Measured properties

YRh2Ge2 (CeAl2Ga2 type) was studied experimentally, and its unit cell equals a = 4.103 Å, c = 10.207 Å. As measured, Ba2NaReO6 (cubic ordered perovskite) is found to have a unit cell of a = 8.296 Å. As measured, EuCO3 (aragonite) is found to have a unit cell of a = 5.102 Å, b = 8.422 Å, c = 6.03 Å. FeS (NiAs type) was studied experimentally, and its unit cell equals a = 3.46 Å.